Experimental results

H2O (ice III, to ice V, at triple point with liquid, 256.15 K) | experimental | transition pressure 3.46 kbar
GaAs (F-43m, powder, zincblende, to orthorhombic structure, on loading, 301 K) | experimental | transition pressure 180 kbar
KNO3 (III, to phase IV, 327 K) | experimental | transition pressure 3.9 kbar
InSb (F-43m, (100) face, zincblende, to metallic high-pressure form, on loading under non-hydrostatic uniaxial stress normal to the face (vertical stress component)) | experimental | transition pressure 22 kbar